Measured properties

composition & method & refractive index \\
\hline
Al2SiO5 (at 589 nm, andalusite, greatest principal value) & experiment & 1.64 \\
Mg3B2(OH)6(PO4)2(H2O)6 (at 589 nm, lueneburgite, Lüneburg specimen, least principal value) & experiment & 1.52 \\
AlN (infrared) & experiment & 2.15 \\
RbClO4 (rhombic, single value listed) & experiment & 1.4701 \\
Y3Al5O12 (Ce-activated, 298 K) & experiment & 1.82 \\
MgO (at 633 nm) & experiment & 1.736 \\
NaAlSi3O8 (P-1, at 589 nm, low albite, natural, Tiburon, least principal value) & experiment & 1.529 \\
KCl (at 589 nm, cubic, 298 K) & experiment & 1.4902 \\
TiO2 (at 589 nm, anatase, along c) & experiment & 2.488 \\
FeSO4(H2O)5 (at 589 nm, siderotilate, triclinic) & experiment & 1.536 \\
SiO2 (at 589 nm, tridymite, single tabulated index) & experiment & 1.47 \\
Mn2.7Y0.3Al2.3Si2.7O12 (Ia-3d, at 589 nm, garnet) & experiment & 1.82 \\
PbSbO2Cl (Cmcm, at 671 nm, nadorite, least principal value) & experiment & 2.3 \\
Be3Al2Si6O18 (at 589 nm, beryl, hydrothermal synthetic emerald, in the basal plane) & experiment & 1.573 \\
Co3(AsO4)2(H2O)8 (at 589 nm, erythrite, least principal value) & experiment & 1.629 \\
S (Fddd, at 671 nm, α, greatest principal value) & experiment & 2.2158 \\
Mg3Si4O10(OH)2 (at 589 nm, talc, middle principal value) & experiment & 1.589 \\
NaYSiO4 (at 589 nm, least principal value) & experiment & 1.804 \\
CsTb(SO4)2(H2O)4 (P21/c, at 665 nm, greatest principal value) & experiment & 1.554 \\
SiO2 (amorphous, film, thermal oxide grown in pure oxygen) & experiment & 1.458 \\
P4O10 (at 589 nm, hexagonal (H form), in the basal plane) & experiment & 1.469 \\
Na16Ca16(AlO2)48(SiO2)72(H2O)64 (at 589 nm, mesolite, least principal value) & experiment & 1.504 \\
NaFePO4 (Pnma, at 589 nm, marićite, least principal value) & experiment & 1.676 \\
CsI (at 644 nm, 297 K) & experiment & 1.7792 \\
CaTiSiO5 (at 589 nm, titanite, mean index) & experiment & 1.96 \\
CsBr (Pm-3m, at 589 nm, CsCl structure, 298 K) & experiment & 1.6984 \\
Ca10(PO4)6(CO3)(H2O) (at 589 nm, carbonate-apatite, along c) & experiment & 1.598 \\
Si (Fd-3m, at 1000 nm, diamond, 300 K) & experiment & 3.57 \\
Al2(PO4)(OH)F2(H2O)7 (Fddd, at 589 nm, fluellite, greatest principal value) & experiment & 1.511 \\
Fe3(AsO4)2(H2O)8 (at 589 nm, middle principal value) & experiment & 1.668 \\
Mg3(NH4)2(PO3OH)4(H2O)8 (P-1, at 589 nm, hannayite, middle principal value) & experiment & 1.522 \\
KI (at 302 nm, 293 K) & experiment & 1.8277 \\